- Be2C (Fm-3m, antifluorite, 373 K): thermal conductivity (experimental) 23 W/(m K)
- SiO2 (α-quartz, along a, 250 K): thermal conductivity (experimental) 7.5 W/(m K)
- Ni0.619Cu0.381 (composition read as wt%, 293 K): thermal conductivity (experimental) 22 W/(m K)
- HgCl2 (polycrystal, orthorhombic, 298 K): thermal conductivity (experimental) 1 W/(m K)
- B4C (ceramic, hot-pressed, 2-5% porosity, 1273 K): thermal conductivity (experimental) 21 W/(m K)
- C (film, diamond, electron-assisted CVD coating, approximate value): thermal conductivity (experimental) 1100 W/(m K)
- Cr2B (zero porosity, 293 K): thermal conductivity (experimental) 17 W/(m K)
- TiO2 (along c, 309 K): thermal conductivity (experimental) 13 W/(m K)
- SiO2 (α-quartz, in the basal plane, 250 K): thermal conductivity (experimental) 7.5 W/(m K)
- BaTiO3 (322 K): thermal conductivity (experimental) 2.9 W/(m K)
- Al2O3 (approximate value): thermal conductivity (experimental) 30 W/(m K)
- C (Fd-3m, diamond, type Ib synthetic crystal, 1-100 ppm N): thermal conductivity (experimental) 2000 W/(m K)
- C (Fd-3m, polycrystal, diamond, CVD, in film plane (X,Y)): thermal conductivity (experimental) 1400 W/(m K)
- B4C (hexagonal): thermal conductivity (experimental) 37 W/(m K)
- UO2 (ceramic, 0% porosity, 873 K): thermal conductivity (experimental) 4.2 W/(m K)
- Ti (298 K): thermal conductivity (experimental) 21 W/(m K)
- Sm (total, at twice the Debye temperature): thermal conductivity (experimental) 12 W/(m K)
- Y2O3 (black sample, 293 K): thermal conductivity (experimental) 19 W/(m K)
- TiB2 (ceramic, hot pressed, typical value): thermal conductivity (experimental) 75 W/(m K)
- CaCl2(H2O)6 (solid state): thermal conductivity (experimental) 1.1 W/(m K)
- Al (Fm-3m, fcc, 99.996 mass% purity): thermal conductivity (experimental) 238 W/(m K)
- CdCr2Se4 (Fd-3m, polycrystal, spinel, hot-pressed, >90% dense, 298 K): thermal conductivity (experimental) 3 W/(m K)
- Ni (approximate, at unspecified elevated temperature): thermal conductivity (experimental) 69 W/(m K)
- Al (fcc, 99.996% purity, 300 K): thermal conductivity (experimental) 234 W/(m K)